By experiment, one obtains for Li (standard enthalpy of vaporization to monatomic gas at 298 K, 298 K) a cohesive energy of 159 kJ/mol.
By experiment, one obtains for Li (enthalpy of atomization at 25 C, 298 K) a cohesive energy of 159 kJ/mol.
Measurements on Th (enthalpy of atomisation at 298 K, not 0 K, 298 K) yield a cohesive energy of 602 kJ/mol.
Measurements on MnO2 (atomisation enthalpy at 298 K, 298.15 K) yield a cohesive energy of 1299.1 kJ/mol.
Measurements on Mo (bcc, atomisation enthalpy at 298 K, 298 K) yield a cohesive energy of 659 kJ/mol.
Measurements on Ti (standard enthalpy of atomization) yield a cohesive energy of 471 kJ/mol.